Measured properties

## Si (electron-irradiated, for vacancy-oxygen pair)
Experimental results
defect level below the conduction band: 0.16 eV

## Si (electron trap, neutron-irradiated float-zone, persists to 550 C anneal, for vacancy complex)
Experimental results
defect level below the conduction band: 0.32 eV

## GaN (film, acceptor, optical ionization energy, Lucovsky fit, for Mg, 298 K)
Experimental results
defect level below the conduction band: 3.15 eV

## GaP (double donor, +/++ level, PP4 centre seen in ESR, possibly paired with another defect, for P antisite)
Experimental results
defect level below the conduction band: 1.1 eV

## SiC (P63mc, 4H, acceptor, first of two levels listed, for V)
Experimental results
defect level below the conduction band: 0.81 eV

## Ge (substitutional double acceptor, -/2-, n-type, Arrhenius activation energy, for Ni)
Experimental results
defect level below the conduction band: 0.299 eV

## Al0.37Ga0.63As (DX centre, donor, thermal binding energy, for Te)
Experimental results
defect level below the conduction band: 0.1 eV

## Si (single acceptor, interstitial, for Ti)
Experimental results
defect level below the conduction band: 0.08 eV

## Ge (double acceptor, 2-/-, for VO (vacancy-oxygen))
Experimental results
defect level below the conduction band: 0.21 eV

## Si (acceptor, metastable configuration, for phosphorus substitutional-carbon interstitial complex (PsCi))
Experimental results
defect level below the conduction band: 0.21 eV

## Ge (deep level of multiply occupiable impurity, for Cu)
Experimental results
defect level below the conduction band: 0.26 eV

## GaAs (simple donor, for Te)
Experimental results
defect level below the conduction band: 0.006 eV